Laboratory data

As measured, Zn3O(SO4)2 (formed by heating natural sphalerite in air, 858 K) is found to have a monoclinic angle β of 124.39 °.
Bi6Zn2Nb4O21 (β, monoclinic zirconolite) was studied experimentally, and its monoclinic angle β equals 101.32 °.
As measured, (PbSe)1.14(NbSe2)3 (powder, monoclinic misfit layer, PbSe sublattice) is found to have a monoclinic angle β of 92.22 °.
Dy2WO6 was studied experimentally, and its monoclinic angle β equals 110.47 °.
As measured, Ca3UO6 (powder, perovskite) is found to have a monoclinic angle β of 90.56 °.
CaTi0.87Al0.09Fe0.02SiO5 (titanite, natural, annealed at 1000 C; composition analysed before annealing, 298 K) was studied experimentally, and its monoclinic angle β equals 113.79 °.
WO3 was studied experimentally, and its monoclinic angle β equals 90.67 °.
NdAg(PO3)4 (type II) was studied experimentally, and its monoclinic angle β equals 90.48 °.
Ce2Ti2O7 (powder, pseudo-pyrochlore (monoclinic, La2Ti2O7 type)) was studied experimentally, and its monoclinic angle β equals 98.61 °.
As measured, Pr2W2O9 is found to have a monoclinic angle β of 106.5 °.
Cs3BAs2 was studied experimentally, and its monoclinic angle β equals 110.62 °.
NH4AlSi3O8(H2O)0.5 (high sanidine, 298 K) was studied experimentally, and its monoclinic angle β equals 116.11 °.
Pu (α, monoclinic, 293 K) was studied experimentally, and its monoclinic angle β equals 101.74 °.
As measured, SrGa2O4 (β) is found to have a monoclinic angle β of 93.9 °.
BiPO4 was studied experimentally, and its monoclinic angle β equals 96.31 °.
H422O542K26Na8S12V31Mo72 was studied experimentally, and its monoclinic angle β equals 90.134 °.
As measured, U(BO3)2 is found to have a monoclinic angle β of 122.18 °.
Be2FeY2Si2O10 (gadolinite) was studied experimentally, and its monoclinic angle β equals 90.5 °.
Fe(OH)Cl (α, α-Cu(OH)Cl type) was studied experimentally, and its monoclinic angle β equals 109.18 °.
K4Mg4Cl4(SO4)4(H2O)11 (kainite) was studied experimentally, and its monoclinic angle β equals 95 °.
Ba2CuF6 was studied experimentally, and its monoclinic angle β equals 90.98 °.
As measured, PbU2Se5 is found to have a monoclinic angle β of 90 °.
Al(UO2)3(PO4)2O(OH)(H2O)7 (upalite) was studied experimentally, and its monoclinic angle β equals 111.5 °.
As measured, Ho2S3 (δ) is found to have a monoclinic angle β of 99.4 °.